composition & method & unit cell \\
\hline
Na2Si2O5 (natrosilite) & experiment & a = 12.307 Å, b = 4.849 Å, c = 8.124 Å \\
GdMg (Pm-3m, powder, CsCl type, 302 K) & experiment & a = 3.812 Å \\
Ce3Ru4Al12 (P63/mmc, Gd3Ru4Al12 type) & experiment & a = 8.87 Å, c = 9.554 Å \\
La6(BN3)O6 (orthorhombic) & experiment & a = 3.669 Å, b = 25.092 Å, c = 11.011 Å \\
V2H (I41/amd, β1, tetragonal) & experiment & a = 6.035 Å \\
Y2Co14B (P42/mnm, tetragonal, 298 K) & experiment & a = 8.616 Å \\
La2CuO4 (orthorhombic) & experiment & a = 5.339 Å, b = 13.1 Å, c = 5.422 Å \\
Al2Dy0.36Mg0.64 (P63/mmc, MgNi2 type) & experiment & a = 5.49 Å, c = 17.697 Å \\
CuInSe2 (film, chalcopyrite, sphalerite subcell, spray-pyrolysed) & experiment & a = 5.79 Å \\
KI (Fm-3m, rock-salt) & experiment & a = 7.049 Å \\
MnTiO3 (R-3, E2_2 (ilmenite type)) & experiment & a = 5.14 Å, c = 14.36 Å \\
DyFeO3 (orthorhombic) & experiment & a = 5.302 Å, b = 5.598 Å, c = 7.623 Å \\
VO0.99 (Fm-3m, NaCl type) & experiment & a = 4.068 Å \\
HoRu2Al10 (powder, YbFe2Al10 type) & experiment & a = 9.092 Å, b = 10.206 Å, c = 9.117 Å \\
Fe2VGa (Fm-3m, L2_1) & experiment & a = 5.776 Å \\
AlN (wurtzite) & experiment & a = 3.112 Å \\
Na4K2Ca2(Al6Si6O24)(SO4)Cl2 (microsommite) & experiment & c = 5.346 Å \\
Ni49.9Mn24.6Ga20.4Co5.1 (polycrystal, tetragonal non-modulated martensite, cubic-derived axes, c/a above 1, 298 K) & experiment & a = 5.424 Å, c = 6.63 Å \\
SbTaO4 (orthorhombic) & experiment & a = 4.926 Å, b = 5.553 Å, c = 11.804 Å \\
SiC (P63mc, wurtzite, 298 K) & experiment & a = 3.076 Å, c = 5.048 Å \\
Pt3Zn4.4Cd0.6 (P31m, powder, Th3Pt5 type) & experiment & a = 7.05 Å, c = 2.792 Å \\
BaSiO3 (orthorhombic) & experiment & a = 5.618 Å, b = 12.445 Å, c = 4.582 Å \\
Al2SiO5 (andalusite) & experiment & a = 7.79 Å, b = 7.9 Å, c = 5.56 Å \\
Y3.30Mg1.33Si3.36O13 (P63/m, apatite) & experiment & a = 9.306 Å, c = 6.632 Å \\
Sr2IrH5 (Fm-3m, powder, fluorite-type metal lattice) & experiment & a = 7.62 Å \\
NaTlO2 (R-3m, CsCl2I type) & experiment & a = 3.351 Å, c = 16.52 Å \\
LaHg4 (cubic, small cell; tripled gamma-brass type cell also proposed) & experiment & a = 3.656 Å \\
Pb3Bi2S6 (lillianite, orthorhombic, natural mineral) & experiment & b = 20.451 Å \\
HfNiH3 (CrB type, 298 K) & experiment & a = 3.494 Å, b = 10.414 Å, c = 4.302 Å \\
Ni(OH)2 (P-3m1, CdI2 type) & experiment & c = 4.62 Å \\
Ca4La6(SiO4)6(OH)2 (apatite) & experiment & a = 9.66 Å, c = 7.12 Å \\
KNbO3 (orthorhombic Bmm2) & experiment & a = 5.695 Å, b = 3.971 Å, c = 5.72 Å \\